Measured properties

formula & method & density [g/cm³] \\
\hline
Al2O3 (polycrystal, α, polycrystalline fibre) & experiment & 3.95 \\
AgI (P63mc, iodargyrite, hexagonal) & experiment & 5.7 \\
Pb2CO3Cl2 (P4/mbm, phosgenite) & experiment & 6.133 \\
(UO2)SO4 & experiment & 5.24 \\
Eu (Im-3m, bcc) & experiment & 5.234 \\
CaMgSi2O6 (diopside) & experiment & 3.27 \\
TaS2 (hexagonal, 298 K) & experiment & 6.86 \\
Ca2Al2.82Fe0.18Si3O13H (clinozoisite, natural crystal, 6 mol% Fe end-member) & experiment & 3.399 \\